As measured, Ti5Si4 (film, at 532 nm, 298 K) is found to have an extinction coefficient of 2.2.
Pt (at 589 nm, bulk metal surface in vacuum) was studied experimentally, and its extinction coefficient equals 4.26.